Measured properties

Task: give the experimental result for V3Si (Pm-3n, A15, tracer diffusion, derived from diffusion couple data, for V).
Answer: activation energy of diffusion 272 kJ/mol

Task: give the experimental result for Fe (Im-3m, α (bcc), for C).
Answer: activation energy of diffusion 80 kJ/mol

Task: give the experimental result for Au (for Au, 1123 to 1323 K).
Answer: activation energy of diffusion 176.94 kJ/mol

Q: What activation energy of diffusion has been measured for W (for Re, 2373 to 2673 K)?
A: 590.3 kJ/mol.

Q: What activation energy of diffusion has been measured for Fe (Im-3m, α, paramagnetic, for Cu, 1045 to 1173 K)?
A: 283.9 kJ/mol.

Q: What activation energy of diffusion has been measured for Cr (for C, 873 to 1673 K)?
A: 142.3 kJ/mol.

Task: give the experimental result for Ag0.987Pb0.013 (polycrystal, for Ag, 973 to 1073 K).
Answer: activation energy of diffusion 182.1 kJ/mol

Task: give the experimental result for Ge (for P).
Answer: activation energy of diffusion 247 kJ/mol